By experiment, one obtains for Ge (-/2-, substitutional, for Au) a defect level below the conduction band of 0.22 eV.

By experiment, one obtains for InP (donor, Ti4+/Ti3+, for Ti) a defect level below the conduction band of 0.5 eV.

Measurements on GaAs (deep acceptor, Cr3+/Cr2+; semi-insulating, for Cr) yield a defect level below the conduction band of 0.8 eV.

Measurements on Si ((S-S)+ pair centre, B-codoped, for S-S pair) yield a defect level below the conduction band of 0.37 eV.

By experiment, one obtains for SiC (P63mc, 6H, shallow donor, heavily doped, for N) a defect level below the conduction band of 0.1 eV.

Measurements on C (diamond, donor, for P) yield a defect level below the conduction band of 0.6 eV.